Values from experiment

compound & method & melting point [°C] \\
\hline
Ba3(PO4)2 & experiment & 1730 \\
GdBa2Cu3O7 (incongruent (peritectic)) & experiment & 1040 \\
La (Im-3m, bcc) & experiment & 920 \\
GeBr2 (monoclinic) & experiment & 122 \\
Gd (β bcc) & experiment & 1312 \\
MgBr2(H2O)6 (C2/m, monoclinic) & experiment & 172.4 \\
SrSi (congruent) & experiment & 1140 \\
K2(SO4)0.35(WO4)0.65 (solid solution at melting-curve minimum) & experiment & 884 \\